In the laboratory, Hg (solid, isotope-enriched, mean mass 203.4) shows a superconducting temperature of 4.126 K.
In the laboratory, La0.99Lu0.01 (La type, hexagonal) shows a superconducting temperature of 5.6 K.
According to lab measurements, Ti0.25Zr0.53Nb0.22 (cast and deformed) has a superconducting temperature of 7.5 K.
In the laboratory, CsNd2Fe4As4O2 (I4/mmm, 12442 type, maximum Tc) shows a superconducting temperature of 35 K.
According to lab measurements, Mo4P3 has a superconducting temperature of 3 K.
According to lab measurements, Ir3Y (Be3Nb type) has a superconducting temperature of 3.5 K.
According to lab measurements, HgBa2CuO4.105 has a superconducting temperature of 90.9 K.
According to lab measurements, Th (cubic, zero magnetic field) has a superconducting temperature of 1.37 K.
According to lab measurements, LiTi2O3.95 (Fd-3m, spinel) has a superconducting temperature of 11.7 K.
In the laboratory, HfN1.00 (Fm-3m, B1 (NaCl)) shows a superconducting temperature of 6.9 K.
In the laboratory, Tl2Ba2CuO6 (oxygen excess delta, highest-Tc end of doping series) shows a superconducting temperature of 85 K.
According to lab measurements, Nb0.334Ti0.193Zr0.473 (Im-3m, β (bcc)) has a superconducting temperature of 7.5 K.